| compound | density [g/cm³], measured |
|---|---|
| Mg1.93Mn1.07BO5 (Pbam, ludwigite, X-ray density) | 3.78 |
| ZnGa2Se4 (I-4, defect chalcopyrite, structure uncertain) | 5.21 |